Experimental results

compound, source, cohesive energy [kJ/mol]
"Tl (atomization enthalpy at 0 K, 0 K)", measured, 182
LiI (sum over several changes of state), measured, 544
"Pt (atomisation enthalpy at 298 K, from standard state, 298 K)", measured, 566
"Na (sublimation enthalpy at 25 C, 298 K)", measured, 109
"Mo (heat of sublimation at 298 K, 298 K)", measured, 659
Tm (sublimation (atomisation) enthalpy), measured, 247
"Rb (standard enthalpy of atomization at 298 K, 298 K)", measured, 86
"Ni (standard enthalpy of atomization at 25 C, most stable form, 298 K)", measured, 424
"Ga (standard enthalpy of atomisation from the element's standard state, not 0 K energy)", measured, 272
"Ta (bcc, heat of atomization at 298 K, 298 K)", measured, 775
W (0 K), measured, 848
"Se (sublimation enthalpy at 298 K, 298 K)", measured, 227
"V (atomisation enthalpy at 298 K from standard-state element, 298 K)", measured, 516
Pb (heat of atomisation), measured, 195
"Na (enthalpy of atomization at 298.15 K, 298.15 K)", measured, 107
"GaAs (F-43m, zincblende, heat of atomization at 298 K, from thermochemical data, 298 K)", measured, 663